{"formula": "Am2Zr2O7 (Fm-3m, defect fluorite, disordered by self-irradiation, for Am-O)", "source": "measured", "bond length [Å]": 2.36}
{"formula": "Mg(PO2Cl2)2(POCl3)2 (P-1, P(2)-Cl(5), POCl3 group, for P-Cl)", "source": "measured", "bond length [Å]": 1.944}